## BaCO3 (Pnma, witherite, 298 K)
Experimental results
standard entropy: 27 cal/(mol K)

## NbC0.980 (excluding vacancy-carbon mixing entropy, 298.15 K)
Experimental results
standard entropy: 8.3 cal/(mol K)

## Na5P3O10 (form II, 298 K)
Experimental results
standard entropy: 87 cal/(mol K)

## GeI2 (298.15 K)
Experimental results
standard entropy: 32 cal/(mol K)

## TiO (nonstoichiometric compound, 298 K)
Experimental results
standard entropy: 8.3 cal/(mol K)

## CoCl2 (298 K)
Experimental results
standard entropy: 26 cal/(mol K)

## Fe0.947O (wüstite, 298 K)
Experimental results
standard entropy: 14 cal/(mol K)

## Sb2O3 (orthorhombic, 298 K)
Experimental results
standard entropy: 32 cal/(mol K)

## C (Fd-3m, diamond, 298 K)
Experimental results
standard entropy: 0.58 cal/(mol K)

## CaBr2 (298.15 K)
Experimental results
standard entropy: 31 cal/(mol K)

## Nd2Se3 (298 K)
Experimental results
standard entropy: 54 cal/(mol K)

## CaMg2 (P63/mmc, MgZn2 type, 298 K)
Experimental results
standard entropy: 25 cal/(mol K)

## PbCO3 (298 K)
Experimental results
standard entropy: 31 cal/(mol K)

## ThSi (298 K)
Experimental results
standard entropy: 14 cal/(mol K)

## Fe0.95O (298 K)
Experimental results
standard entropy: 14 cal/(mol K)

## GeTe (298 K)
Experimental results
standard entropy: 22 cal/(mol K)